Laboratory data

DyRhIn5 (for Dy, along [001]) was studied experimentally, and its effective paramagnetic moment equals 10.91 μB.
NiAl (dilute Fe impurity (ppm level) in stoichiometric NiAl host, for Fe) was studied experimentally, and its effective paramagnetic moment equals 4.9 μB.
K3Mn(CN)6 (for Mn, 90 K) was studied experimentally, and its effective paramagnetic moment equals 3.31 μB.
As measured, Yb2(SO4)3 (fit 293-673 K with temperature-independent term, for Yb) is found to have an effective paramagnetic moment of 5.05 μB.
FeSO4 (β, for Fe) was studied experimentally, and its effective paramagnetic moment equals 5.44 μB.
K2VF6 (room temperature value, for V, 298 K) was studied experimentally, and its effective paramagnetic moment equals 1.97 μB.
As measured, GdFe4P12 (Im-3, filled skutterudite, per formula unit, one rare-earth atom, for Gd) is found to have an effective paramagnetic moment of 7.9 μB.
As measured, LaCoO3 (R-3c, polycrystal, rhombohedral perovskite, bulk sample, fitted above 150 K, for Co) is found to have an effective paramagnetic moment of 3.48 μB.
As measured, TmCo2Si2 (I4/mmm, for Tm) is found to have an effective paramagnetic moment of 6.9 μB.
Fe3C (cementite, DO11, for Fe) was studied experimentally, and its effective paramagnetic moment equals 3.89 μB.
Nd0.45Sr0.55MnO3 (Pnma, low-temperature Curie-Weiss fit, Mn contribution subtracted, for Nd) was studied experimentally, and its effective paramagnetic moment equals 2.84 μB.
As measured, CeFe2Al10 (Cmcm, polycrystal, YbFe2Al10 type, modified Curie-Weiss fit above 100 K, for Ce) is found to have an effective paramagnetic moment of 2.32 μB.